Values from experiment

composition	refractive index (measured)
Al4Ta3O13(OH) (at 589 nm, simpsonite, in the basal plane)	2
MgAl2O4 (Fd-3m, at 589 nm, spinel, synthetic)	1.7